Sn (β, tetragonal, 293 K) by measurement -> density 7.29 g/cm³
CaWO4 (I41/a, scheelite, calculated from unit cell) by measurement -> density 6.115 g/cm³
Pb(UO2)2(VO4)2(H2O)5 (Pbcn, curienite, calculated from X-ray cell) by measurement -> density 4.94 g/cm³
Ca5(PO4)3Br (P63/m, apatite, X-ray density) by measurement -> density 3.376 g/cm³
Yb (298 K) by measurement -> density 6.98 g/cm³
As (298 K) by measurement -> density 5.776 g/cm³
NaO2 (I, fcc) by measurement -> density 2.21 g/cm³
WC (298 K) by measurement -> density 15.6 g/cm³
Ca2.79Fe1.54Mg0.09Al0.59Si3O12 (garnet, 298 K) by measurement -> density 3.775 g/cm³
Al2O3 (ceramic, hexagonal-rhombohedral) by measurement -> density 3.99 g/cm³
Gd2O2S (ceramic, hexagonal, Pr,Ce,F-doped) by measurement -> density 7.34 g/cm³
MoSi2 (I4/mmm, tetragonal C11, from lattice constants) by measurement -> density 6.24 g/cm³